Reported measurements

Experiment gives V6O11 (Magnéli, metallic phase, V2-V4 sites, metallic phase, for V-V, 298 K) a bond length of 2.95 Å.
Experiment gives Ni(NH3)4(NO2)2 (C2/m, trans, monoclinic, Ni to nitro-group N, for Ni-N) a bond length of 2.142 Å.